Measured properties

| formula | work of adhesion [J/m²], experimental |
|---|---|
| TiO2 (ceramic, liquid Si, helium atmosphere, with Si, 1723 K) | 0.52 |
| C (diamond, liquid metal, with Sn, 1273 K) | 0.19 |